Experimental results

| compound | band gap [eV], measured |
|---|---|
| InAs (approximate) | 0.4 |
| GaAs (p-type layer, from band diagram) | 1.4 |
| KFeS2 | 0.3 |
| BaMnSnS4 (orthorhombic) | 1.9 |
| InP | 1.4 |
| Cd0.017Zn0.983O (film) | 3.2 |
| PbS (Fm-3m, NaCl type, direct, at L, 77 K) | 0.3 |
| C60 (fcc fullerite) | 2.3 |
| CdS (P63mc, wurtzite, direct, 300 K) | 2.4 |
| PbTe (direct, at L point, 290 K) | 0.3 |
| ZrTe5 (monolayer, 2D topological insulator gap, at surface step edge) | 0.1 |
| ZnSe (zincblende) | 2.7 |